Xe (solid) by measurement -> bulk modulus 3.65 GPa
AgBr by measurement -> bulk modulus 40.6 GPa
Nb (polycrystal, 298 K) by measurement -> bulk modulus 164 GPa
GaSb by measurement -> bulk modulus 56.3 GPa